formula & method & heat of adsorption [kcal/mol] \\
\hline
Mo ((100) face, most strongly bound state, for CO, 298 K) & experiment & 81.6 \\
Na12Al12Si12O48 (zeolite A, dehydrated zeolite, differential heat at coverage 0.1, for CO2, 303 to 463 K) & experiment & 11 \\
Re (metal-atom bond strength, relative to free gas atom, for N) & experiment & 144 \\
Mo (film, initial heat, for CO2, 298 K) & experiment & 107 \\
Pd ((100) face, for H2O) & experiment & 10 \\
Fe ((110) face, metal-N bond energy, per N atom relative to free N atoms, for N) & experiment & 141 \\
Pd ((111) face, for O) & experiment & 87 \\
Ta (film, initial heat, for CO2, 298 K) & experiment & 182 \\
Fe ((111) face, metal-N bond energy, per N atom relative to free N atoms, for N) & experiment & 138 \\
BN (powder, hexagonal, differential heat, coverage 0.1, for Ar, 84 K) & experiment & 2.22 \\
Pt (chemisorption, for H2) & experiment & 27 \\
ZnO (chemisorption, low coverage, surface pre-reduced in hydrogen, for CO, 298 K) & experiment & 20 \\
Ni (film, initial heat, mainly (100) and (111) planes, for CO, 273 K) & experiment & 30 \\
Ni ((110) face, low coverage, per adsorbed atom, for H) & experiment & 62 \\
Ta (film, initial heat, evaporated metal film where possible, for H2) & experiment & 45 \\
Pd ((100) face, initial heat, for CO) & experiment & 36.5 \\